By experiment, one obtains for YBaCaCu3O7 a superconducting temperature of 77 K.

By experiment, one obtains for Na0.35CoO2(H2O) (approximate value) a superconducting temperature of 5 K.

By experiment, one obtains for Cu2Mo6Se8 (Chevrel) a superconducting temperature of 5.9 K.

By experiment, one obtains for NbN (film, zero resistance, sputtered film on copper) a superconducting temperature of 16.1 K.

By experiment, one obtains for YBa2Cu3O6.99 (mean-field Tc from specific-heat jump) a superconducting temperature of 89.2 K.

By experiment, one obtains for HfN (Fm-3m, NaCl type) a superconducting temperature of 8.3 K.

By experiment, one obtains for Nb (film, films undoped or lightly doped with O, V or Ge) a superconducting temperature of 9.2 K.

By experiment, one obtains for Hg0.6Tl0.4Ba2Ca2Cu3O8 (ceramic, Hg-1223, nominal composition, contains 1212 and impurity phases) a superconducting temperature of 124 K.

Measurements on VN0.76 (Fm-3m, B1 (NaCl)) yield a superconducting temperature of 2.7 K.

By experiment, one obtains for LaMo6Se8 (Chevrel phase) a superconducting temperature of 11 K.

By experiment, one obtains for YBa2Cu3O7 (film, oxygen content 7-δ, epitaxial on YSZ-buffered silicon) a superconducting temperature of 88 K.

Measurements on Ir5La (hP6 CaCu5 type) yield a superconducting temperature of 2.13 K.

Measurements on HgBa2CaCu2O6 (film, Hg-1212, transition midpoint, approximate, on SrTiO3) yield a superconducting temperature of 120 K.

Measurements on ErRh4B4 yield a superconducting temperature of 8.61 K.

Measurements on Li2Pd3B yield a superconducting temperature of 7.5 K.

By experiment, one obtains for Nb0.9Rh1.1 (AuCd type (oP4)) a superconducting temperature of 3.07 K.

By experiment, one obtains for MgB2 a superconducting temperature of 38 K.

By experiment, one obtains for Mo6Se8 a superconducting temperature of 6.2 K.

Measurements on YBa2Cu3O7 yield a superconducting temperature of 88.55 K.

Measurements on Rb3C60 (onset of diamagnetic response) yield a superconducting temperature of 30 K.

By experiment, one obtains for V (film, DC triode sputtered on fused quartz) a superconducting temperature of 5.3 K.

By experiment, one obtains for Nb0.5Zr0.5 (Im-3m, bcc) a superconducting temperature of 9.3 K.

By experiment, one obtains for Y2O2Bi (polycrystal, nominal O content 1.8 per formula, excess O incorporated) a superconducting temperature of 2.14 K.

By experiment, one obtains for Mo29Re27Ru36Pd4Pt4C44 (fcc) a superconducting temperature of 2.72 K.